| Compound | Eg (eV) |
|---|---|
| Sn2SbS2I3 | 1.5 |
| Ba4In8Sb16 | 0.1 |